Q: What valence band width has been measured for Cs11O3 (occupied conduction band, band bottom to Fermi level, 100 K)?
A: 1.05 eV.

Task: give the experimental result for Kr (solid).
Answer: valence band width 2.3 eV

Q: What valence band width has been measured for Cs11O3Cs10 (occupied conduction band, band bottom to Fermi level, 100 K)?
A: 1.25 eV.

Task: give the experimental result for GaSb (Γ1 valence band minimum below valence band top).
Answer: valence band width 11.6 eV

Task: give the experimental result for In2O3 (full valence band width at half height).
Answer: valence band width 6 eV

Task: give the experimental result for ZrSe3 (upper p-like valence band only).
Answer: valence band width 5.8 eV

Q: What valence band width has been measured for NaCl (approximate value)?
A: 2 eV.

Q: What valence band width has been measured for RbBr?
A: 2.9 eV.

Task: give the experimental result for Ni (3d band only).
Answer: valence band width 3.3 eV

Q: What valence band width has been measured for Cs (occupied conduction band, band bottom to Fermi level, 100 K)?
A: 1.4 eV.

Q: What valence band width has been measured for ZrS3 (ZrSe3 type, upper p-like valence band only)?
A: 6.5 eV.

Task: give the experimental result for GaP (F-43m, zincblende).
Answer: valence band width 12.3 eV

Q: What valence band width has been measured for InP (F-43m, zincblende, bottom edge of valence-band spectrum, uncorrected for broadening)?
A: 11.6 eV.

Task: give the experimental result for InAs (lowest valence band at zone centre to valence band maximum).
Answer: valence band width 12.3 eV

Task: give the experimental result for KI (full width at half maximum).
Answer: valence band width 2.4 eV

Q: What valence band width has been measured for GaAs?
A: 13.1 eV.

Task: give the experimental result for Na (occupied conduction band width (Fermi energy), approximate).
Answer: valence band width 2.5 eV

Task: give the experimental result for InSb.
Answer: valence band width 11.7 eV

Task: give the experimental result for Cs11O3Rb7 (occupied conduction band, band bottom to Fermi level, 100 K).
Answer: valence band width 1.2 eV

Q: What valence band width has been measured for Na (bcc, occupied conduction band width, metal)?
A: 2.5 eV.